Measured properties

Measurements on Zn (P63/mmc, hcp (Mg type)) yield an elastic constant C12 of 31.1 GPa.

Measurements on Fe (α, 298 K) yield an elastic constant C12 of 146 GPa.

Measurements on RbI (Fm-3m, rock-salt) yield an elastic constant C12 of 4.1 GPa.

By experiment, one obtains for Ge (Fd-3m, diamond, 273 K) an elastic constant C12 of 48.45 GPa.

Measurements on CdS (hexagonal) yield an elastic constant C12 of 58.1 GPa.

By experiment, one obtains for LiF (293 K) an elastic constant C12 of 46 GPa.

Measurements on Mo (Im-3m, bcc, adiabatic, 300 K) yield an elastic constant C12 of 161 GPa.

By experiment, one obtains for K (78 K) an elastic constant C12 of 3.36 GPa.

Measurements on GaP yield an elastic constant C12 of 62.4 GPa.

Measurements on Nb (553 K) yield an elastic constant C12 of 120.78 GPa.

By experiment, one obtains for Si (Fd-3m, diamond, pure) an elastic constant C12 of 63.9 GPa.

By experiment, one obtains for Fe0.704Cr0.202Ni0.094 (fcc) an elastic constant C12 of 137.7 GPa.